ZrAl₃
Bandgap: 0 eV

SrAl₁₂O₁₉
Bandgap: 7.6 eV